[measured] Li0.38Zn0.2Ni0.04Fe2.38O4 (ceramic, spinel): Curie temperature = 573 °C
[measured] Fe2.44Ti0.56O4: Curie temperature = 170 °C
[measured] Fe2O3 (γ, spinel): Curie temperature = 590 °C
[measured] MnSb: Curie temperature = 300 °C
[measured] Fe5Co70Si15B10 (amorphous): Curie temperature = 400 °C
[measured] Ni (approximate value): Curie temperature = 350 °C
[measured] Ba3Cu2Fe24O41 (Z-type hexagonal ferrite): Curie temperature = 440 °C
[measured] Mg0.75Zn0.1Mn0.45Fe1.7O4 (Fd-3m, ceramic, spinel): Curie temperature = 260 °C
[measured] Mg1.1Fe1.8Sn0.1O4 (Fd-3m, spinel, quenched from 900 C): Curie temperature = 242 °C
[measured] Ni0.444Fe0.311Co0.245 (Perminvar, nominal 45Ni-30Fe-25Co taken as wt%): Curie temperature = 715 °C
[measured] Fe7Se8 (NiAs-derived): Curie temperature = 187 °C
[measured] Dy: Curie temperature = -185 °C
[measured] Fe79Si11B10 (amorphous, melt-spun ribbon, heated at 10 K/min): Curie temperature = 410 °C
[measured] Fe75Al12Ge13 (Fm-3m, D0_3): Curie temperature = 487 °C
[measured] LaFe12O19 (magnetoplumbite): Curie temperature = 422 °C
[measured] Fe82Si8B10 (amorphous): Curie temperature = 410 °C
[measured] Fe40Ni38B18Mo4 (amorphous): Curie temperature = 350 °C
[measured] Fe65Co35: Curie temperature = 970 °C
[measured] Mn2Sb (tetragonal Fe2As type): Curie temperature = 277 °C
[measured] Fe0.71Zr0.29 (Fd-3m, MgCu2 type, Fe-rich limit of homogeneity range): Curie temperature = 475 °C
[measured] Fe0.45Rh0.55: Curie temperature = 340 °C
[measured] MgFe2O4 (spinel, fraction 0.23 of A sites occupied by Mg): Curie temperature = 331 °C
[measured] Cu0.28Mn0.69Fe2.03O4 (ceramic, quenched to room temperature after sintering): Curie temperature = 338 °C
[measured] NiFe2O4 (Fd-3m, polycrystal, spinel): Curie temperature = 570 °C
[measured] Li0.5Fe2.5O4 (spinel): Curie temperature = 645 °C
[measured] Mn4N (Pm-3m, Fe4N type): Curie temperature = 470 °C
[measured] Fe78Si10B12 (amorphous): Curie temperature = 447 °C
[measured] Fe0.937Si0.063 (grain-oriented, 3.25 wt% Si): Curie temperature = 740 °C
[measured] Fe0.613Co0.387 (40 wt% Co, approximate value): Curie temperature = 980 °C
[measured] Fe0.651Ni0.349 (composition converted from nominal wt% Ni): Curie temperature = 250 °C
[measured] Ca2FeReO6 (ordered perovskite): Curie temperature = 265 °C
[measured] Fe7S8: Curie temperature = 300 °C